Experimental results

formula	density (measured) [kg/m³]
FeCl3 (298 K)	2900